Reported measurements

formula, source, diffusion prefactor D0 [cm²/s]
"La (polycrystal, for Au, 883 to 1073 K)", measured, 0.022
"C (graphite, for U, in the basal plane, 1673 to 2473 K)", measured, 6760
"Ta (bcc, for H)", measured, 0.00044
"CdTe (for Cd, 973 to 1273 K)", measured, 1.26